{"formula": "Zr3N4 (film, orthorhombic, indirect, approximate, optical transmission)", "source": "lab-measured", "optical gap [eV]": 1.8}
{"formula": "CuIn0.24Ga0.76Se2 (film, grown by three-stage process)", "source": "lab-measured", "optical gap [eV]": 1.4}
{"formula": "CuGaO2 (film, delafossite, p-type, epitaxial, approximate)", "source": "lab-measured", "optical gap [eV]": 3.6}
{"formula": "B (absorption fitted to 3/2 power law, first sample, right area, optical absorption edge fit)", "source": "lab-measured", "optical gap [eV]": 1.28}
{"formula": "GeSe3.5 (amorphous, optical absorption)", "source": "lab-measured", "optical gap [eV]": 1.99}
{"formula": "VO2 (monoclinic, semiconducting phase, at very low temperature, optical measurements)", "source": "lab-measured", "optical gap [eV]": 0.75}
{"formula": "Sn2S3 (Pnma, film, orthorhombic)", "source": "lab-measured", "optical gap [eV]": 0.95}
{"formula": "CdGa2S4 (I-4, defect chalcopyrite, indirect, E perpendicular to c, polarized absorption, in the basal plane)", "source": "lab-measured", "optical gap [eV]": 3.07}
{"formula": "ZnO (film, Tauc-Lorentz gap, films deposited at 100 and 200 °C, or at RT then annealed at 500-800 °C, spectroscopic ellipsometry)", "source": "lab-measured", "optical gap [eV]": 3.2}
{"formula": "In2O3 (film, doped with 1.5% Eu)", "source": "lab-measured", "optical gap [eV]": 4.09}
{"formula": "RhSe2 (298 K)", "source": "lab-measured", "optical gap [eV]": 0.6}
{"formula": "ZnSe (film, cubic, layer in ZnSe/CdS bilayer, optical transmission)", "source": "lab-measured", "optical gap [eV]": 2.6}
{"formula": "Ge18Te72In10 (film, transmission, 298 K)", "source": "lab-measured", "optical gap [eV]": 0.55}
{"formula": "Si0.5Ge0.5 (amorphous, film, hydrogenated a-Si,Ge:H, about 50 at.% Ge, glow discharge, Tauc plot)", "source": "lab-measured", "optical gap [eV]": 1.45}
{"formula": "Si (amorphous, film, reported values vary widely with film preparation)", "source": "lab-measured", "optical gap [eV]": 1.8}
{"formula": "TiO2 (film, indirect, sputtered at 275 W, anatase or anatase-rutile mixture, Tauc plot)", "source": "lab-measured", "optical gap [eV]": 3.13}
{"formula": "La0.8Ca0.2Cr0.84Co0.1Mn0.06O3 (direct, (αhν)^2 plot, UV-vis absorption)", "source": "lab-measured", "optical gap [eV]": 2.4}
{"formula": "Zn3In2S6 (E perpendicular to c, absorption, 300 K)", "source": "lab-measured", "optical gap [eV]": 2.8}
{"formula": "CdTe (approximate value, 298 K)", "source": "lab-measured", "optical gap [eV]": 1.4}
{"formula": "InP (absorption edge of solar cell absorber, 298 K)", "source": "lab-measured", "optical gap [eV]": 1.28}
{"formula": "CdS0.41Te0.59 (film, direct, co-sputtered, optical absorption)", "source": "lab-measured", "optical gap [eV]": 1.4}
{"formula": "Si0.74C0.26 (film, intrinsic PECVD film, non-stoichiometric, some oxygen present, optical absorption)", "source": "lab-measured", "optical gap [eV]": 1.45}
{"formula": "TiO2 (I41/amd, anatase, undoped sample)", "source": "lab-measured", "optical gap [eV]": 3.28}
{"formula": "SiO2 (quartz, fundamental absorption edge, UV spectroscopy)", "source": "lab-measured", "optical gap [eV]": 8.5}
{"formula": "SnO2 (film, linear extrapolation of absorption coefficient, indirect transitions neglected, optical absorption)", "source": "lab-measured", "optical gap [eV]": 3.7}
{"formula": "NiO (crystalline, indirect)", "source": "lab-measured", "optical gap [eV]": 3.58}
{"formula": "VO2 (monoclinic M1)", "source": "lab-measured", "optical gap [eV]": 0.6}
{"formula": "Fe2O3 (film, α, indirect, sol-gel film, approximate onset, optical absorption onset)", "source": "lab-measured", "optical gap [eV]": 2.1}
{"formula": "SnO2 (film, tetragonal, direct, undoped nanocrystalline sol-gel film, 11 nm crystallites, annealed at 500 C, Tauc plot)", "source": "lab-measured", "optical gap [eV]": 3.55}
{"formula": "IrP2 (direct, 300 K)", "source": "lab-measured", "optical gap [eV]": 1.1}
{"formula": "Hg0.806Cd0.194Te (degenerate n-type, Burstein-Moss shifted, effective donors 2.2e16 cm-3, infrared transmission, 150 K)", "source": "lab-measured", "optical gap [eV]": 0.12}
{"formula": "C (amorphous, film, sp2-rich a-C, unhydrogenated, 500 W RF power, optical absorption)", "source": "lab-measured", "optical gap [eV]": 0.9}